Experimental results

In the laboratory, Ag0.9378Pd0.0622 shows an elastic constant C44 of 48.09 GPa.
According to lab measurements, Al2O3 (R-3c, corundum, 298 K) has an elastic constant C44 of 141 GPa.
According to lab measurements, Co2SiO4 (500 K) has an elastic constant C44 of 45.7 GPa.
According to lab measurements, MgO (Fm-3m, rock-salt) has an elastic constant C44 of 154 GPa.
According to lab measurements, HgS (α (cinnabar), constant electric field) has an elastic constant C44 of 21.4 GPa.
According to lab measurements, Ir (adiabatic, 298 K) has an elastic constant C44 of 270 GPa.
In the laboratory, PbZrO3 (cubic perovskite, paraelectric phase, about 151 K above the antiferroelectric transition) shows an elastic constant C44 of 71.3 GPa.
In the laboratory, LiH (7Li isotope, adiabatic, 298 K) shows an elastic constant C44 of 45.9 GPa.
According to lab measurements, Ta (Im-3m, bcc, 298 K) has an elastic constant C44 of 82.5 GPa.
According to lab measurements, Ag (Fm-3m, fcc, 800 K) has an elastic constant C44 of 36.9 GPa.
According to lab measurements, V (adiabatic, 298 K) has an elastic constant C44 of 42.6 GPa.
In the laboratory, MgO (adiabatic, 298 K) shows an elastic constant C44 of 156.1 GPa.
In the laboratory, Na (Im-3m, A2, adiabatic, 78 K) shows an elastic constant C44 of 5.87 GPa.
In the laboratory, Nb (bcc) shows an elastic constant C44 of 31 GPa.
According to lab measurements, Ti0.47V0.53 (β (bcc)) has an elastic constant C44 of 41.29 GPa.
In the laboratory, V2O3 (298 K) shows an elastic constant C44 of 85.5 GPa.
According to lab measurements, Cu0.99Ge0.01 has an elastic constant C44 of 75 GPa.
According to lab measurements, SiO2 (β-quartz, 850 K) has an elastic constant C44 of 36 GPa.
In the laboratory, Al (180 K) shows an elastic constant C44 of 29.93 GPa.
In the laboratory, Mg2SiO4 (orthorhombic) shows an elastic constant C44 of 67.2 GPa.
According to lab measurements, CuZn (bcc, ordered) has an elastic constant C44 of 82.4 GPa.
According to lab measurements, GaP (298 K) has an elastic constant C44 of 70.5 GPa.
According to lab measurements, CdTe (cubic, 77 K) has an elastic constant C44 of 20.95 GPa.
In the laboratory, RbBr (140 K) shows an elastic constant C44 of 3.93 GPa.
According to lab measurements, YbAgGe (P-62m, hexagonal, zero field, 4.2 K) has an elastic constant C44 of 34.4 GPa.
According to lab measurements, KNbO3 (constant electric field, 298 K) has an elastic constant C44 of 75 GPa.
In the laboratory, LiCsSO4 (Pcmn axis setting, 298 K) shows an elastic constant C44 of 10.9 GPa.
According to lab measurements, Fe (cubic, adiabatic, 298 K) has an elastic constant C44 of 118 GPa.
In the laboratory, NaCl (halite, 500 K) shows an elastic constant C44 of 12.14 GPa.
According to lab measurements, KBr (Fm-3m, NaCl type) has an elastic constant C44 of 5 GPa.
In the laboratory, Ne (Fm-3m, fcc, 10 K) shows an elastic constant C44 of 0.928 GPa.
In the laboratory, Bi (adiabatic, 298 K) shows an elastic constant C44 of 11.2 GPa.